Values from experiment

[experimental] MnAl2O4 (cubic, 298 K): standard entropy = 104 J/(mol K)
[experimental] CaCO3 (limestone (calcite), 298.15 K): standard entropy = 93 J/(mol K)
[experimental] Ce2O3 (P-3m1, D5_2 type, trigonal, 298 K): standard entropy = 151 J/(mol K)
[experimental] CuO (monoclinic): standard entropy = 43 J/(mol K)
[experimental] CrO2 (P42/mnm, rutile, 298 K): standard entropy = 51 J/(mol K)
[experimental] Sm2O3 (298 K): standard entropy = 151 J/(mol K)
[experimental] Se (monoclinic, 298.15 K): standard entropy = 45 J/(mol K)
[experimental] C (thermodynamically stable form, 298.15 K): standard entropy = 5.7 J/(mol K)
[experimental] Eu (cubic, 298 K): standard entropy = 81 J/(mol K)
[experimental] Fe(OH)3 (precipitated, 298.15 K): standard entropy = 107 J/(mol K)
[experimental] Mo (bcc, 298 K): standard entropy = 29 J/(mol K)
[experimental] Na2O2 (hexagonal, 298 K): standard entropy = 95 J/(mol K)
[experimental] ZnTe (298 K): standard entropy = 78 J/(mol K)
[experimental] Sn (grey, 298 K): standard entropy = 45 J/(mol K)
[experimental] KBr (298 K): standard entropy = 96 J/(mol K)
[experimental] V2O3 (karelianite, 298 K): standard entropy = 98 J/(mol K)